Reported measurements

Experiments find that Au (Fm-3m, fcc, calorimetric, 298 K) has a Debye temperature of 178 K.

Experiment gives Ge (from low-temperature heat capacity, calorimetric) a Debye temperature of 374 K.

Experiments find that NH4Cl (Pm-3m, CsCl type, diffraction, 298 K) has a Debye temperature of 268 K.

Experiments find that Au (low-temperature limit, calorimetric) has a Debye temperature of 162 K.

Experiments find that PdCoO2 (from out-of-plane resistivity, along c, resistivity) has a Debye temperature of 310 K.

Experiment gives Rb (from measurements near half the Debye temperature) a Debye temperature of 60 K.

Experiments find that Kr (solid, low-temperature limit, calorimetric) has a Debye temperature of 71.9 K.

Experiments find that ZnS (hexagonal, measured at about half the Debye temperature) has a Debye temperature of 336 K.

Experiment gives Zn (approximate, from heat capacity fit, calorimetric) a Debye temperature of 308 K.

Experiment gives Zn (low-temperature limit, calorimetric, 0 K) a Debye temperature of 310 K.

Experiments find that RbI has a Debye temperature of 119 K.

Experiments find that AgInSe2 (I-42d, chalcopyrite) has a Debye temperature of 138 K.

Experiment gives B (calorimetric) a Debye temperature of 1315 K.

Experiments find that AlN (P63mc, wurtzite, calorimetric, 0 K) has a Debye temperature of 950 K.

Experiment gives KF (from low-temperature T^3 dependence, calorimetric) a Debye temperature of 336 K.

Experiment gives Cr (from liquid-helium-range heat capacity, calorimetric) a Debye temperature of 630 K.

Experiment gives Ni (diffraction, 298 K) a Debye temperature of 406 K.

Experiment gives FeSi2 (calorimetric) a Debye temperature of 613 K.

Experiments find that Ba8Au4.85Si41.15 (type-I clathrate, fit including Einstein modes, calorimetric) has a Debye temperature of 353 K.

Experiments find that PbTe (Fm-3m, NaCl type, elastic) has a Debye temperature of 177 K.

Experiment gives NaF (limit as T approaches 0 K) a Debye temperature of 492 K.

Experiments find that EuTe (calorimetric) has a Debye temperature of 150 K.

Experiment gives Ca (fitted to room-temperature data, calorimetric, 298 K) a Debye temperature of 230 K.

Experiments find that Pu (calorimetric) has a Debye temperature of 206 K.